When Au (coherent twin boundary, 1273 K) is measured, the grain-boundary energy is 0.015 J/m².